Values from experiment

HgTe | experimental | elastic constant C11 58.5 GPa
K (298 K) | experimental | elastic constant C11 3.71 GPa